Laboratory data

Measurements on Au (293 K) yield a Young's modulus of 78.43 GPa. Measurements on Si (Fd-3m, diamond, along [111]) yield a Young's modulus of 181 GPa. By experiment, one obtains for Al2O3 (polycrystal, α, fibre) a Young's modulus of 385 GPa. Measurements on GeSe4 (amorphous) yield a Young's modulus of 11.38 GPa.